compound, source, static permittivity
"Zr0.648Sn0.352TiO4 (ceramic, at 4 GHz)", experimental, 37
"Pb0.94Sr0.06(Ti0.47Zr0.53)O3 (ceramic, along poling axis, unclamped (constant stress), along c)", experimental, 1300
"Al2O3 (ceramic, 99.5% alumina substrate)", experimental, 10
"ZnO (P63mc, wurtzite, directional average)", experimental, 8.5
"LiNbO3 (bulk, along nonpolar axis, in the basal plane)", experimental, 83
"Al2SiO4F2 (topaz, colourless natural crystal, cleavage plate, along c)", experimental, 6.6
"Sm2Ba0.05Sr0.95ZnO5 (ceramic, microwave frequency)", experimental, 25
"Ba4(La0.14Sm0.7Bi0.16)9.333Ti18O54 (ceramic, at 4.3 GHz)", experimental, 111